formula & method & resistivity [μΩ cm] \\
\hline
VC0.82 (cubic, 298 K) & experiment & 102 \\
Ag (300 K) & experiment & 1.66 \\
Ga (printed as conductivity) & experiment & 14.1 \\
Ta (bcc, bulk) & experiment & 13 \\
Cu (given as electrical conductivity, 298 K) & experiment & 1.67 \\
Lu (along a, 298 K) & experiment & 75.6 \\
Fe (purified, 99.98% Fe) & experiment & 9.71 \\
Er (P63/mmc, hcp, along c, 298 K) & experiment & 60.3 \\
Mg (in the basal plane, 300 K) & experiment & 4.67 \\
Pt (residual resistivity subtracted, 150 K) & experiment & 4.78 \\
Au0.265Pd0.735 (40 wt% Au, 400 K) & experiment & 27.95 \\
Ba (Im-3m, bcc, electrical conductivity, 300 K) & experiment & 38.5 \\
Fe (bcc) & experiment & 9.8 \\
Ti & experiment & 47.6 \\
VB2 (probably sintered sample, 298 K) & experiment & 22.7 \\
Cr2AlC (300 K) & experiment & 62.5 \\
Li (printed as electrical conductivity) & experiment & 9.26 \\
Y (1273 K) & experiment & 190.6 \\
Zn (electrical conductivity, 293 K) & experiment & 5.99 \\
Fe0.757Si0.142Al0.074Ni0.027 & experiment & 100 \\
Hf (P63/mmc, hcp, 323 K) & experiment & 40.6 \\
Ag (600 K) & experiment & 3.531 \\
Ru (P63/mmc, hcp, in the basal plane, 1600 K) & experiment & 52.1 \\
Au (printed as conductivity, 293 K) & experiment & 2.18 \\
Ho (ideal, residual resistivity subtracted, 80 K) & experiment & 31 \\
W (2673 K) & experiment & 82 \\
Zn (hcp, in the basal plane, 293 K) & experiment & 5.89 \\
Ni (spectrographically standardized pure nickel, 1297.2 K) & experiment & 49.8 \\
As (in the basal plane, 303 K) & experiment & 27.5 \\
Ni (printed as electrical conductivity, 300 K) & experiment & 6.67 \\
Ga (293 K) & experiment & 14.85 \\
Cu (international standard annealed copper, 293 K) & experiment & 1.724 \\